Values from experiment

compound	resistivity (measured) [μΩ cm]
V (ideal, residual resistivity subtracted, 295 K)	19.9
Cu	1.693
Ga (along c, 77.55 K)	10.1
Cu (373 K)	2.385
Gd (298 K)	143
Cu0.890Al0.110 (alloy, composition converted from wt%, 100 K)	7.92
Ti (heading says room temperature, text says near 0 C)	47.5
La (Im-3m, γ, 1163 K)	126
Er (298 K)	83.3
Co (273 K)	5.57
Pt (annealed at 1000 C, 298 K)	10.8
Pt (Fm-3m, fcc, limit for highest purity, annealed, 273 K)	9.81
Pr (hexagonal close packed, 298 K)	68
Rb (Im-3m, bcc, electrical conductivity, 300 K)	12.5
Cs (bcc, 293 K)	20
C (graphite, conductivity, imperfect natural crystal, along c, 298 K)	10000
Pu (γ, temperature not stated; high-temperature phases above room temperature)	115
NbC (298 K)	43
Ca (polycrystal, 600 K)	7.3
Cs (ideal resistivity, residual part subtracted, bare rod, 273 K)	18
Sc (α, 293 K)	56.5
K	5.88
Bi2Sr2CaCu2O8 (Tc about 93 K, in the basal plane, 200 K)	177